Measured properties

| compound | Vickers hardness [kgf/mm²], experimental |
|---|---|
| Ti0.9056In0.0944 (P63/mmc, polycrystal, alpha, 20 wt% In) | 332 |
| Mo2C (pseudohexagonal (orthorhombic)) | 1499 |